{"formula": "K0.48Na0.48Li0.04Nb0.96Bi0.04O3 (ceramic, perovskite, monoclinic cell)", "source": "measured", "unit cell": "a = 3.974 Å, b = 3.96 Å, c = 3.998 Å"}
{"formula": "Cs1.75Pt(CN)4(H2O)1.5 (monoclinic)", "source": "measured", "unit cell": "a = 18.35 Å, b = 5.76 Å, c = 19.91 Å"}